Reported measurements

composition	mean surface energy (experimental) [J/m²]
Ta (1773 K)	2.82
Fe (Fm-3m, γ, 1700 K)	2.15
Ag (solid at melting point, 1235 K)	1.14
Fe (at high temperature)	1.915